compound & method & refractive index \\
\hline
NH4H2PO4 (at 600 nm, in air, along c) & experiment & 1.5 \\
Al2O3 (sapphire, millimetre wave, around 150 GHz, in the basal plane) & experiment & 3.1 \\
Cu (at 650 nm, bulk sample) & experiment & 0.11 \\
MgF2 (at 589 nm, tetragonal, single value for anisotropic crystal) & experiment & 1.4 \\
TiO2 (P42/mnm, at 671 nm, rutile, along c) & experiment & 2.8 \\
ZnSe (ceramic, at 3000 nm, hot-pressed) & experiment & 2.4 \\
AgGaS2 (I-42d, at 10600 nm, chalcopyrite, in the basal plane) & experiment & 2.3 \\
Al2O3 (R-3c, at 589 nm, corundum, natural ruby, Pakistan, in the basal plane) & experiment & 1.8 \\